V2O5 (298.15 K) by measurement -> standard entropy 130.55 J/(mol K)
InSb (298 K) by measurement -> standard entropy 87.2 J/(mol K)
AgCl (chlorargyrite, 298.15 K) by measurement -> standard entropy 96.23 J/(mol K)
NaCl (halite, 298 K) by measurement -> standard entropy 72.1 J/(mol K)
SnCl2 (298 K) by measurement -> standard entropy 130 J/(mol K)
CeO2 by measurement -> standard entropy 62.3 J/(mol K)
HgO (298 K) by measurement -> standard entropy 71.531 J/(mol K)
Ag7Tl3S5 (298 K) by measurement -> standard entropy 614.5 J/(mol K)
Na3AlF6 (298 K) by measurement -> standard entropy 238.49 J/(mol K)
Al2O3 (α, 298 K) by measurement -> standard entropy 50.99 J/(mol K)
Na2SO4 (III) by measurement -> standard entropy 153.3 J/(mol K)
Ag4GeS4 (298 K) by measurement -> standard entropy 393.2 J/(mol K)
ZnS (298.15 K) by measurement -> standard entropy 57.76 J/(mol K)
B (298.15 K) by measurement -> standard entropy 5.85 J/(mol K)
SbI3 (298 K) by measurement -> standard entropy 215 J/(mol K)
CaC2 (298 K) by measurement -> standard entropy 69.9 J/(mol K)
Fe3Se4 (298 K) by measurement -> standard entropy 280 J/(mol K)
Cu(IO3)2(H2O) (298.15 K) by measurement -> standard entropy 257 J/(mol K)
Li2SeO4(H2O) (derived from formation enthalpy and Gibbs energy, uncertainty 19.4, 298.15 K) by measurement -> standard entropy 181.8 J/(mol K)
NiB (298 K) by measurement -> standard entropy 30.1 J/(mol K)
Mn3O4 (tetragonal, 298 K) by measurement -> standard entropy 154.8 J/(mol K)
Fe (α) by measurement -> standard entropy 27.29 J/(mol K)
Fe0.95O (cubic) by measurement -> standard entropy 57 J/(mol K)
N2O5 (solid, 298 K) by measurement -> standard entropy 178 J/(mol K)
Cr7C3 (298 K) by measurement -> standard entropy 200.8 J/(mol K)
Cs3AsO4 (298.15 K) by measurement -> standard entropy 283.59 J/(mol K)
S (orthorhombic (α), 298.15 K) by measurement -> standard entropy 32.056 J/(mol K)
CrCl2 (orthorhombic, 298 K) by measurement -> standard entropy 115.3 J/(mol K)
ICl3 (298 K) by measurement -> standard entropy 167.4 J/(mol K)
NaBO2 (trigonal, 298 K) by measurement -> standard entropy 74 J/(mol K)
TeI (α, 298.15 K) by measurement -> standard entropy 118.6 J/(mol K)
Ag2SO4 (298 K) by measurement -> standard entropy 200 J/(mol K)